Experimental results

composition, source, Debye temperature [K]
Ag (bulk), experimental, 225